Experiment gives Ca2.79Fe1.54Mg0.09Al0.59Si3O12 (garnet, 298 K) an elastic constant C11 of 281.2 GPa.
Experiments find that Al (fcc) has an elastic constant C11 of 106.8 GPa.
Experiment gives ZnS (sphalerite, 298 K) an elastic constant C11 of 102 GPa.
Experiments find that K (Im-3m, bcc) has an elastic constant C11 of 4.14 GPa.
Experiment gives MgO (cubic, 298 K) an elastic constant C11 of 297.08 GPa.
Experiment gives Mg0.84Fe0.16SiO3 (orthorhombic (bronzite)) an elastic constant C11 of 230 GPa.
Experiment gives BAs (cubic, 298 K) an elastic constant C11 of 285 GPa.
Experiments find that SiO2 (β-SiO2, 873 K) has an elastic constant C11 of 117 GPa.
Experiment gives Fe0.704Cr0.202Ni0.094 (fcc) an elastic constant C11 of 204.6 GPa.
Experiments find that NaCl (Fm-3m, halite, 800 K) has an elastic constant C11 of 29.72 GPa.
Experiment gives LiNbO3 (constant field) an elastic constant C11 of 203 GPa.
Experiments find that (NH4)2SO4 (orthorhombic, 293 K) has an elastic constant C11 of 36.07 GPa.
Experiments find that GaAs (cubic) has an elastic constant C11 of 118.1 GPa.
Experiment gives Se (trigonal, 300 K) an elastic constant C11 of 18.7 GPa.
Experiment gives FeSO4(H2O)7 (monoclinic, unique axis along z) an elastic constant C11 of 34.9 GPa.
Experiments find that MgO (1800 K) has an elastic constant C11 of 208.2 GPa.